As measured, Ag is found to have an elastic constant C11 of 131 GPa.
Ni2SiO4 (olivine, 298 K) was studied experimentally, and its elastic constant C11 equals 340 GPa.
As measured, Bi (trigonal, adiabatic, 298 K) is found to have an elastic constant C11 of 63.7 GPa.
GaP (cubic, 298 K) was studied experimentally, and its elastic constant C11 equals 142 GPa.
As measured, KCl is found to have an elastic constant C11 of 40.32 GPa.
As measured, C (Fd-3m, diamond, adiabatic, 298 K) is found to have an elastic constant C11 of 1076 GPa.
NaCl was studied experimentally, and its elastic constant C11 equals 46.8 GPa.
K (Im-3m, bcc, adiabatic, 295 K) was studied experimentally, and its elastic constant C11 equals 3.71 GPa.
Al72Pd19.5Mn8.5 (quasicrystal) was studied experimentally, and its elastic constant C11 equals 211 GPa.
RbCl (222 K) was studied experimentally, and its elastic constant C11 equals 38.69 GPa.
KF (cubic, 295 K) was studied experimentally, and its elastic constant C11 equals 64.9 GPa.
As measured, C (Fd-3m, diamond, 13C isotope (99.2%)) is found to have an elastic constant C11 of 1079.2 GPa.
Nb0.832Mo0.168 (Im-3m, bcc, 300 K) was studied experimentally, and its elastic constant C11 equals 271 GPa.
SrTiO3 (cubic) was studied experimentally, and its elastic constant C11 equals 335 GPa.
As measured, UBe13 (298 K) is found to have an elastic constant C11 of 265 GPa.
As measured, CdSe (P63mc, wurtzite, adiabatic, 298 K) is found to have an elastic constant C11 of 74.9 GPa.